Laboratory data

Experiment gives RbCl (273 K) a transition pressure of 0.5492 GPa.
Experiments find that Si (under indentation contact) has a transition pressure of 12 GPa.
Experiments find that PbWO4 (I41/a, scheelite, to monoclinic fergusonite structure, onset, 298 K) has a transition pressure of 9 GPa.
Experiment gives YH3 (hexagonal, to intermediate phase, onset, 298 K) a transition pressure of 9 GPa.
Experiment gives SrTe (Fm-3m, B1, to B2 (CsCl) structure) a transition pressure of 12 GPa.
Experiments find that TlNO3 (between phases I and II, 442.4 K) has a transition pressure of 0.2942 GPa.
Experiment gives Bi0.9Ba0.1Fe0.9Ti0.1O3 (R3c, ceramic, to nonpolar Pbam) a transition pressure of 3.46 GPa.
Experiments find that As (R-3m, α-As (hR2-As type), to simple cubic α-Po type, approximate, 298 K) has a transition pressure of 25 GPa.
Experiments find that KI (high-pressure phase, back to low-pressure phase, on decompression, hydrostatic) has a transition pressure of 1.7 GPa.
Experiments find that Rb (Im-3m, bcc (Rb-I), to cF4-Cu type (Rb-II), 298 K) has a transition pressure of 7 GPa.
Experiment gives Rb (Rb IV, to Rb V (tetragonal, Cs IV type), approximate, 298 K) a transition pressure of 20 GPa.
Experiments find that Sn (β, to gamma-Sn) has a transition pressure of 10 GPa.
Experiments find that MnF2 (Fm-3m, fluorite, to PbCl2 type) has a transition pressure of 15 GPa.
Experiments find that PbTiO3 (tetragonal perovskite, to cubic phase II, approximate, reported second order) has a transition pressure of 12 GPa.
Experiments find that Zn41Sb59 (amorphous, amorphous semiconductor I, to amorphous semiconductor II) has a transition pressure of 1.8 GPa.
Experiment gives GdGa2 (P6/mmm, AlB2 type, to hP3-UHg2 type, 298 K) a transition pressure of 7.7 GPa.